Values from experiment

formula, source, cohesive energy [kJ/mol]
"ZnS (standard enthalpy of atomisation at 298 K, 298 K)", measured, 615.51
"S (orthorhombic, enthalpy of atomisation at 298 K, 298 K)", measured, 279
"Zr (P63/mmc, hcp)", measured, 610.02
"Yb (enthalpy of atomization from standard state, 298 K)", measured, 152
"K (atomization enthalpy of standard state, 298 K)", measured, 89.6
Ni (sublimation enthalpy), measured, 423
"Mn (atomisation enthalpy at 298 K, from standard state, 298 K)", measured, 279.1
K (enthalpy of sublimation to atoms), measured, 90
Mo (0 K), measured, 656.6
"Y (hcp, standard enthalpy of atomisation, 298 K)", measured, 421.3
"MnS (enthalpy of atomisation at 298 K, 298 K)", measured, 773.7
"Si (Fd-3m, diamond structure, enthalpy of atomization)", measured, 456
"Si (diamond, atomization enthalpy at 298 K, 298 K)", measured, 455.6
"Ca (enthalpy of atomisation at 298.15 K, 298.15 K)", measured, 177.8
"Mn (enthalpy of atomization at 298 K, 298 K)", measured, 279
"Dy (enthalpy of atomization at 298.15 K, 298.15 K)", measured, 290.4
"Sb (atomisation enthalpy at 298 K from standard-state element, 298 K)", measured, 264.4
"Ba (enthalpy of atomisation at 298 K, 298 K)", measured, 177.8
B (standard enthalpy of atomization), measured, 565
"Nd (hexagonal close-packed, sublimation enthalpy, 298 K)", measured, 328.8
Nb (0 K), measured, 718
Li (standard sublimation enthalpy), measured, 161
Tm (0 K), measured, 233.4
"Na (standard atomisation enthalpy, 298 K)", measured, 108
"Th (α, sublimation enthalpy at 298 K, 298 K)", measured, 597.1
"U (enthalpy of vaporization at 298 K, 298 K)", measured, 536
"Zr (enthalpy of atomization at 298.15 K, 298.15 K)", measured, 608.8
"Li (heat of sublimation at 0 K, 0 K)", measured, 160
"Ru (enthalpy of atomization at 298 K, 298 K)", measured, 651
"Pt (heat of sublimation at 25 C, 298 K)", measured, 545
"Y (atomisation enthalpy at 298 K, 298 K)", measured, 421
Cu (standard atomization enthalpy), measured, 339